Laboratory data

SiC (β, red light) by measurement -> refractive index 2.63
Ca1.97Al1.59Mn1.45Si2.98O12(OH) (at 589 nm, epidote, synthetic, least principal value) by measurement -> refractive index 1.757
Bi1Tb2Fe4.5Ga0.5O12 (film, at 1310 nm, garnet) by measurement -> refractive index 2.356
LiNb0.19Ta0.81O3 (at 800 nm, along c, 293 K) by measurement -> refractive index 2.1638